Reported measurements

BP (F-43m, zincblende, for B-P) was studied experimentally, and its bond length equals 1.97 Å. As measured, YVO4 (I41/amd, mean over 8 neighbours, for Y-O) is found to have a bond length of 2.362 Å. As measured, As2(SO4)3 (terminal oxygen, for S-O) is found to have a bond length of 1.42 Å. Ba1.14Mo8O16 (triclinic, Mo(1)-O(2), distorted clusters, for Mo-O) was studied experimentally, and its bond length equals 2.046 Å.